How wide is the band gap in LaCrO3? It's approximately 3.21 eV.

AgCrO2 is a semiconductor whose band gap is 1.68 eV.

CrB has a band gap of 0 eV. It is a metal.

For CrSiTe3, $E_g$ = 0.4 eV.

With a band gap of 0.9 eV, CuSnCrS4 is a semiconductor.

The band gap in HgCr2S4 amounts to about 1.4 eV.